Values from experiment

Task: give the experimental result for Y2SiO5 (Ce-doped).
Answer: density 4.54 g/cm³

Task: give the experimental result for TiC (Fm-3m, NaCl type, X-ray density).
Answer: density 4.938 g/cm³